Values from experiment

## FeNiCrO4 (inverse spinel)
Experimental results
Curie temperature: 328 °C

## Fe0.97Ge0.03 (bcc, about 0.03 at.% C added)
Experimental results
Curie temperature: 770 °C

## SrFe12O19 (ceramic, sintered commercial magnet grade)
Experimental results
Curie temperature: 450 °C

## Fe14Gd2B (polycrystal, tetragonal Fe14R2B, main phase in crystallized melt-spun Fe77R15B8 ribbon)
Experimental results
Curie temperature: 380 °C

## Fe3Ge (P63/mmc, epsilon (D0_19))
Experimental results
Curie temperature: 367 °C

## MgFe2O4 (Fd-3m, spinel, slowly cooled)
Experimental results
Curie temperature: 375 °C

## MnBi (low-temperature phase)
Experimental results
Curie temperature: 360 °C

## Li0.52Zn0.2Ti0.2V0.02Fe2.06O4 (ceramic, spinel)
Experimental results
Curie temperature: 490 °C

## Co0.971Ta0.029 (8.5 wt% Ta, solid solubility limit)
Experimental results
Curie temperature: 1035 °C

## Ni49.8Mn29.6Ga20.6
Experimental results
Curie temperature: 96 °C

## Co (cubic)
Experimental results
Curie temperature: 1120 °C

## NiZn0.5FeTi0.5O4 (approximate)
Experimental results
Curie temperature: 200 °C